Tl₆SI₄
Band gap: 2.04 eV

TlFeSe₂
Band gap: 0.68 eV

Tl₂Ge₂S₅
Band gap: 2.6 eV

HgTlS₂
Band gap: 1.28 eV